Values from experiment

Experiments find that Mg1.854Fe0.144SiO4 (olivine) has an elastic constant C66 of 79 GPa.
Experiments find that KAl3Si3O10(OH)2 (muscovite, treated as hexagonal) has an elastic constant C66 of 68 GPa.